When GaAs (donor, isolated, approximate, for Si) is measured, the defect level below the conduction band is 6 meV.

Researchers measured GaN (donor, approximate, for Si) and found that its defect level below the conduction band is 33 meV.

Researchers measured Ga2O3 (C2/m, film, 1.2e+18 carriers per cm³, β, donor, doping-dependent activation energy, for Si) and found that its defect level below the conduction band is 16.7 meV.

When GaP (isoelectronic trap, electron binding energy, ground state, for N-N pair, NN6 (222)) is measured, the defect level below the conduction band is 8 meV.

Researchers measured SiC (F-43m, film, 3C, donor, thermal activation energy, for N) and found that its defect level below the conduction band is 54 meV.

Researchers measured GaAs (donor, Ga site, for Sn) and found that its defect level below the conduction band is 5.817 meV.

Researchers measured ZnO (shallow donor D1, for H) and found that its defect level below the conduction band is 35 meV.

When Si (electron trap E(45), n-type, for Ti-H complex) is measured, the defect level below the conduction band is 75 meV.